Values from experiment

## ZnSe (80 K)
Experimental results
electronic permittivity: 5.5

## In2O3
Experimental results
electronic permittivity: 3.95

## CaO
Experimental results
electronic permittivity: 3.28

## AgCl (table mostly at 300 K)
Experimental results
electronic permittivity: 4